Measured properties

| formula | melting point [°C], lab-measured |
|---|---|
| Ca(NO3)2(H2O)3 (congruent, hydrate in water system) | 51.1 |
| K3Sc(SO4)3 (congruent) | 976 |
| ZrCl4 (sublimes at 331 C, below melting point) | 437 |
| ZrO2 (γ, cubic) | 2700 |
| Bi2Te3 | 584.5 |
| PbS (maximum melting point) | 1114 |
| LaGaO3 | 1715 |
| Ba2Si3O8 | 1446 |
| WC | 2780 |
| H2SO4 | 10.46 |
| XeF5RuF6 (orthorhombic) | 152 |
| (NOSO3)2O (tetragonal) | 217 |
| Cr3O4 | 1665 |
| KFeCl4 | 250 |
| LaTe3 (Cmcm, orthorhombic (pseudotetragonal)) | 835 |
| H5IO6 | 122 |